Reported measurements

Task: give the experimental result for TiO2.
Answer: formation enthalpy -915.6 kJ/mol

Q: What formation enthalpy has been measured for VOSO4 (298 K)?
A: -1309 kJ/mol.